[measured] Si2O3 (film, at 550 nm, wavelength approximate): refractive index = 1.55
[measured] NaCl (Fm-3m, at 1500 nm, rock salt): refractive index = 1.528
[measured] SrSO4 (at 589 nm, celestite, greatest principal value): refractive index = 1.6325
[measured] Na2Fe(SO4)2(OH)(H2O)3 (Pnma, at 589 nm, sideronatrite, middle principal value): refractive index = 1.525